Values from experiment

Researchers measured ZnO (P63mc, zincite, visible light) and found that its reflectance is 10 %.
Researchers measured PbSe (clausthalite, mean, green light, in air, natural mineral) and found that its reflectance is 50 %.